Values from experiment

Measurements on Fe3C (α, 298 K) yield a formation enthalpy of 24 kJ/mol.

By experiment, one obtains for Cu3P (relative to white phosphorus, 298 K) a formation enthalpy of -129 kJ/mol.

Measurements on FeCl2(NH3)10 (298 K) yield a formation enthalpy of -1290 kJ/mol.

By experiment, one obtains for CsHS a formation enthalpy of -263 kJ/mol.

By experiment, one obtains for NOVF6 (298 K) a formation enthalpy of -1660 kJ/mol.

Measurements on WCl2 (298 K) yield a formation enthalpy of -255 kJ/mol.

Measurements on SbCl3 (298 K) yield a formation enthalpy of -382 kJ/mol.

By experiment, one obtains for BaO (298 K) a formation enthalpy of -553 kJ/mol.

By experiment, one obtains for K2S2O8 (triclinic) a formation enthalpy of -1920 kJ/mol.

Measurements on Ni3Sn2 (NiAs type, 298 K) yield a formation enthalpy of -157 kJ/mol.

Measurements on Sr(NO2)2 (298 K) yield a formation enthalpy of -762 kJ/mol.

Measurements on Cu3(AsO4)2 (298 K) yield a formation enthalpy of -1520 kJ/mol.

Measurements on MgSO4(H2O)7 (P212121, epsomite, 298 K) yield a formation enthalpy of -3390 kJ/mol.

Measurements on KI (cubic, 298 K) yield a formation enthalpy of -328 kJ/mol.

Measurements on LaAlO3 (perovskite, 298 K) yield a formation enthalpy of -1800 kJ/mol.

Measurements on Na2SO4 (α, orthorhombic, 298 K) yield a formation enthalpy of -1400 kJ/mol.

Measurements on Ag3TlSe2 (298 K) yield a formation enthalpy of -114 kJ/mol.

Measurements on UO3 (298 K) yield a formation enthalpy of -1230 kJ/mol.

Measurements on Mn(N3)2 yield a formation enthalpy of 386 kJ/mol.

Measurements on MgO (298 K) yield a formation enthalpy of -601 kJ/mol.

Measurements on K4Fe(CN)6(H2O)3 (298 K) yield a formation enthalpy of -1400 kJ/mol.

By experiment, one obtains for CaSiO3 (pseudowollastonite, 298.15 K) a formation enthalpy of -1630 kJ/mol.

By experiment, one obtains for KBF4 (298 K) a formation enthalpy of -1880 kJ/mol.

Measurements on Na2SiO3 (298 K) yield a formation enthalpy of -1520 kJ/mol.

Measurements on K2Ca(SO4)2(H2O) (syngenite, 298 K) yield a formation enthalpy of -3170 kJ/mol.

Measurements on GeO2 (298 K) yield a formation enthalpy of -538 kJ/mol.

Measurements on MgTe (298.15 K) yield a formation enthalpy of -209 kJ/mol.

By experiment, one obtains for FeWO4 (ferberite, 298.15 K) a formation enthalpy of -1150 kJ/mol.

By experiment, one obtains for IrO2 (tetragonal, 298 K) a formation enthalpy of -249 kJ/mol.

By experiment, one obtains for P (red, relative to white phosphorus, 298.15 K) a formation enthalpy of -18 kJ/mol.

Measurements on NH4F (solid, 298 K) yield a formation enthalpy of -464 kJ/mol.

By experiment, one obtains for PbF2 (298 K) a formation enthalpy of -663 kJ/mol.